- SrZn1.5Mn0.5Fe16O27 (P63/mmc, powder, W-type hexaferrite): unit cell (measured) a = 5.91 Å, c = 32.82 Å
- Be (P63/mmc, A3 (hexagonal close-packed), 298 K): unit cell (measured) a = 2.29 Å, c = 3.58 Å
- Y4(SiO4)3 (Ia-3d): unit cell (measured) a = 11.92 Å
- HfS2 (powder, trigonal): unit cell (measured) a = 3.63 Å, c = 5.85 Å
- CeBe13 (Fm-3c, NaZn13 type): unit cell (measured) a = 10.38 Å
- ZrC (ceramic, hot pressed, stoichiometric): unit cell (measured) a = 4.69 Å
- Ag8SiS6 (orthorhombic): unit cell (measured) b = 7.43 Å
- LaPd2Ge (YPd2Si type): unit cell (measured) a = 7.71 Å, b = 6.97 Å, c = 5.83 Å
- InBi (P4/nmm, tetragonal PbO (B10) type): unit cell (measured) a = 5.01 Å
- Cd4GeS6 (monoclinic): unit cell (measured) a = 12.33 Å
- CuCl2(NH3)2 (ammineite): unit cell (measured) a = 7.69 Å, b = 10.64 Å, c = 5.74 Å
- Fe (Im-3m, polycrystal, α, minor phase in annealed, nitrided NdFe11Ti alloy): unit cell (measured) a = 2.88 Å
- In2Mo6Se6 (P63/m): unit cell (measured) a = 8.85 Å
- NiSO4(H2O)6 (nickelhexahydrite, monoclinic, synthetic): unit cell (measured) a = 9.84 Å, b = 7.17 Å, c = 24 Å
- Er2Mg3Zn3 (cubic): unit cell (measured) a = 6.77 Å
- AmTe (Fm-3m, NaCl type, 298 K): unit cell (measured) a = 6.18 Å